K2FeGe3Se8 has a band gap of 1.95 eV. The accepted value for the band gap of iron diselenide is 0.9 eV.